| compound | quadrupole splitting [mm/s], lab-measured |
|---|---|
| Fe3O4 (magnetite, low-temperature (below Verwey transition), octahedral Fe2+(II) site, for Fe, 78 K) | 2.2 |
| Fe3(PO4)2(H2O)8 (site with 1.21 mm/s isomer shift, for Fe, 298 K) | 2.5 |
| Mg0.85Fe0.15SiO3 (pyroxene, octahedral Fe2+, 80% of area, for Fe, 77 K) | 2.16 |
| Fe2F5(H2O)2 (Fe2+ site, for Fe, 295 K) | 2.44 |
| K2Na5Fe15(PO4)12(OH)2 (arrojadite, Fe2+, M4,7 site, 6% area, natural mineral, for Fe, 298 K) | 1.13 |
| FeOCl (for Fe, 300 K) | 0.94 |
| Fe2Si2O6 (ferrosilite, Fe2+ at M2 site, for Fe, 298 K) | 1.93 |
| BiFeO3 (rhombohedrally distorted perovskite, bulk, sextet 1 of two-sextet fit, for Fe, 298 K) | 0.34 |
| AlFeF5(H2O)7 (for Fe, 293 K) | 3.27 |
| KFe3(SO4)2(OH)6 (powder, jarosite, natural K-rich jarosite in tephra, <5 um fraction, for Fe, 298 K) | 1.15 |
| (Mg0.84Fe0.16)2SiO4 (β, wadsleyite, minor Fe3+; quenched from 15.5 GPa, for Fe, 298 K) | 0.37 |
| (Mg0.13Fe0.87)3Si2O5(OH)4 (lizardite, octahedral Fe3+, 18% of area, for Fe, 298 K) | 0.7 |
| Fe2O3 (R-3c, powder, hematite, quadrupole shift 2ε of magnetic sextet, below Morin transition, for Fe, 77 K) | 0.383 |
| NOFe(NO3)4 (for Fe, 77 K) | 0.45 |
| Fe5Ge3 (P63/mmc, B8_2, 2d site, e2qQ/2, printed negative, for Fe, 298 K) | 0.68 |
| CsSnCl3 (for Sn) | 1.2 |